Experimental results

compound & method & monoclinic angle β [°] \\
\hline
(NH4)17.6Na0.07K0.02Ca0.92Al19.58Si52.42O144(H2O)36.6 (stilbite, NH4-exchanged natural stilbite, hydrated, F2/m setting) & experiment & 90 \\